Values from experiment

composition & method & Curie temperature [K] \\
\hline
Fe4N (γ') & experiment & 760 \\